Measured properties

## Ni (at high temperature)
Measured results
mean surface energy: 1.725 J/m²

## Ag (polycrystal, solid-vapor, average over orientations, 1176 K)
Measured results
mean surface energy: 1.14 J/m²

## ZrO2 (powder, monoclinic, surface enthalpy, nanocrystalline, area from XRD crystallite size)
Measured results
mean surface energy: 4.2 J/m²

## Al2O3
Measured results
mean surface energy: 0.9 J/m²

## Al2O3 (in vacuum or inert atmosphere, 2123 K)
Measured results
mean surface energy: 0.905 J/m²

## Mo (2673 K)
Measured results
mean surface energy: 2.63 J/m²